Measured properties

composition & method & heat capacity [J/(mol K)] \\
\hline
Sn (273 K) & experiment & 26.63 \\
FeSi (298 K) & experiment & 45.2 \\
Ce2O3 (298 K) & experiment & 114.6 \\
Ag (Fm-3m, fcc, 273 K) & experiment & 25 \\
ZnCO3 (298 K) & experiment & 80.08 \\
Cr2O3 (298 K) & experiment & 108 \\
Mg2SiO4 (Pnma, forsterite, 298 K) & experiment & 118 \\
Mn (alpha, 298 K) & experiment & 26.32 \\
ThC2 (C2/c, α, 298 K) & experiment & 56.7 \\
Ga (298 K) & experiment & 26 \\
FeS2 (Pa-3, pyrite, 301 K) & experiment & 61.2 \\
Yb (293 K) & experiment & 25.4 \\
Mg (mean over 0-100 C, 273 to 373 K) & experiment & 24.7 \\
S (β monoclinic, 298 K) & experiment & 23.6 \\
KBF4 & experiment & 111 \\
LiCl (298 K) & experiment & 47.99 \\
Mn (mean over 0 to 100 C, 273 to 373 K) & experiment & 27.9 \\
Sb (288 K) & experiment & 24.91 \\
ZrSi2 (298 K) & experiment & 67.8 \\
S (listed as constant-volume value, 298 K) & experiment & 22.8 \\
Mg (293 to 373 K) & experiment & 25.34 \\
Sc (300 K) & experiment & 25.7 \\
Ag (mean value, about room temperature to 100 C) & experiment & 25.7 \\
ZnO (P63mc, wurtzite) & experiment & 41 \\
Mg (rounded mean value near room temperature, 298 K) & experiment & 25.5 \\
Sr0.73Ba0.27Nb2O6 (approximate) & experiment & 150 \\
Na (273 K) & experiment & 27.53 \\
Mo & experiment & 24 \\
Ti (P63/mmc, α (hcp)) & experiment & 24.39 \\
Gd3Sc2Ga3O12 (Ia-3d, garnet) & experiment & 386 \\
Bi (rhombohedral, 273 to 373 K) & experiment & 25.4 \\
Al2O3 (ceramic, pressureless sintered) & experiment & 81 \\